NdNiO3 (perovskite) | experimental | Néel temperature 200 K
YBa2Cu3O6 (for Cu) | experimental | Néel temperature 450 K
FeS (P-62c at room temperature, transforms to P6_3/mmc at 458 K) | experimental | Néel temperature 600 K
Cr0.99Fe0.01 | experimental | Néel temperature 300 K
CaCu3Ti4O12 (Im-3, perovskite-like) | experimental | Néel temperature 27 K
UBi2 (P4/nmm, ZrSiS type) | experimental | Néel temperature 180 K
UAs2 | experimental | Néel temperature 283 K
Co2SiO4 (Pnma, powder, olivine, approximate) | experimental | Néel temperature 50 K